Measured properties

| composition | unit cell, measured |
|---|---|
| Ni67Al25Co8 (Pm-3m, polycrystal, γ', annealed at 1100 C, before deformation) | a = 3.57 Å |
| CuHfSi2 (P4/nmm, AsCuSiZr type) | a = 3.73 Å, c = 8.99 Å |
| Ti5Re24 (I-43m, χ, αMn type) | a = 9.61 Å |
| Ti4Cu2O (Fd-3m, Fe3W3C type) | a = 11.49 Å |
| Dy2O2S (P-3m1, powder) | a = 3.8 Å, c = 6.56 Å |
| BaZr0.95Ga0.05O2.975 (perovskite, nominal oxygen content) | a = 4.19 Å |
| TiH2 (face-centred tetragonal, low-temperature form, stable below 37 C) | a = 4.53 Å, c = 4.28 Å |
| Cu2Te (P6/mmm, α, 298 K) | a = 4.24 Å, c = 7.27 Å |
| NbSn2 (orthorhombic) | c = 19.15 Å |
| ZrC (Fm-3m, NaCl (B1) type) | a = 4.7 Å |
| K2Se(SO3)2 | a = 9.54 Å, b = 5.97 Å, c = 15.34 Å |
| LiCo0.5Mn0.5O2 (LiFeO2 type (NaCl superstructure or random)) | a = 4.15 Å |
| Sr3Al3Si13O2N21 (powder, monoclinic) | a = 14.76 Å, b = 7.46 Å, c = 9.03 Å |
| Na3Sc(Si2O7) (type B) | a = 5.35 Å, b = 9.35 Å, c = 13.09 Å |
| Ti (Im-3m, β, bcc) | a = 3.3 Å |
| Sr(Fe0.5W0.5)O3 ((NH4)3FeF6 type) | a = 7.96 Å |
| Pb0.95Sn0.05 (Fm-3m, fcc (A1) solid solution) | a = 4.94 Å |
| Na2Ti6O13 | a = 15.13 Å, b = 3.75 Å, c = 9.16 Å |
| Hg2Cl2 (I4/mmm, powder, 303 K) | a = 4.49 Å, c = 10.96 Å |
| MnCr2S4 (Fd-3m, spinel) | a = 10.13 Å |
| HfTe3 (monoclinic, first setting, unique axis c along chains) | a = 5.88 Å, b = 10.06 Å, c = 3.9 Å |
| K3W2Cl9 (K7_1 type) | a = 7.17 Å, c = 16.19 Å |
| NiSe (P63/mmc, sederholmite (β), Ni deficient) | a = 3.62 Å, c = 5.29 Å |
| Nb0.25Ti0.75 (Im-3m, β (bcc)) | a = 3.28 Å |